Reported measurements

compound, source, bond length [Å]
"SiC (F-43m, zinc blende, for Si-C)", measured, 1.887
"RbPaF6 (Cmce, orthorhombic, bridging fluorines, for Pa-F)", measured, 2.35
"CdS (F-43m, zincblende, from the lattice constant, for Cd-S)", measured, 2.52
"U3Si (tetragonal, for U-Si)", measured, 2.92
"H2O (ice Ih, hydrogen-bonded O...O distance, for O-O, 193 K)", measured, 2.75
"H2O (Pn-3m, ice VII, for O-O)", measured, 2.95
"MgHg (Pm-3m, CsCl type, for Mg-Hg)", measured, 2.98
"LiEu3O4 (Pnma, shortest Eu-O distance, Eu3+ site, for Eu-O)", measured, 2.267
"CaFeSi2O6 (hedenbergite (clinopyroxene), mean of 6 bonds, M1 site, for Fe-O)", measured, 2.13
"Pb3(PO4)2 (R-3m, grand mean over phosphate tetrahedra, for P-O)", measured, 1.53
"CuAlO2 (R-3m, delafossite, for Cu-O)", measured, 1.8617
"RbMnCl3(H2O)2 (β, triclinic, mean of 8 distances, for Rb-Cl)", measured, 3.43
"CsF (Fm-3m, rock salt, for Cs-F, 298 K)", measured, 3.005
"Zn5(OH)8(NO3)2(H2O)2 (C2/m, within nitrate group, for N-O)", measured, 1.242
"ZrSiO4 (I41/amd, zircon, four shorter bonds of ZrO8 unit, for Zr-O)", measured, 2.13
Cd(NH3)4I6 (for Cd-N), measured, 2.319
"ZrSe3 (P21/m, ZrSe3 type, monoclinic, Se2 pair, for Se-Se)", measured, 2.34
"YBa2Cu4O8 (Cmmm, Y-124, Y-O3 site pair, for Y-O)", measured, 2.396
"HI3O8 (shorter of two I=O bonds in HOIO2 unit, for I-O)", measured, 1.79
"Bi2S3 (bismuthinite, shortest, five-coordinated Bi site, for Bi-S)", measured, 2.54
"KReO4 (for Re-O, 150 K)", measured, 1.736
"Na0.776K0.024Ba0.2Nb0.72Sb0.08Ti0.2O3 (ceramic, cubic, for Nb-O)", measured, 1.9694
"ThRh4B4 (P42/nmc, CeCo4B4 type, shortest metal-metal distance, for Rh-Rh)", measured, 2.67
"NaBr (face-centered cubic alkali halide, for Na-Br)", measured, 2.98
"Na3Li5Mn5O9 (R-3m, for Li-O)", measured, 1.98
"SbI3 (BiI3 type, short bond of distorted octahedron, for Sb-I)", measured, 2.868
"Na3(PO2NH)3(H2O)4 (P21/c, for P-O)", measured, 1.5
"CaCu5 (P6/mmm, CaCu5 type, for Ca-Cu)", measured, 2.948
"ZnF2(Pb5(CrO4)3SiO4)2 (P-1, hemihedrite, Cr(2)-O(7), for Cr-O)", measured, 1.68
"Y0.8Ca0.2Ba2Cu3O6.94 (polycrystal, in-plane Cu(2)-O(2) distance, for Cu-O)", measured, 1.931
"Fe2(TeO3)2SO4(H2O)3 (poughite, shortest Te-O distance, Te(2) site, for Te-O)", measured, 1.87
"FeCO3 (siderite, cation-oxygen distance, six-fold site mean, for Fe-O)", measured, 2.144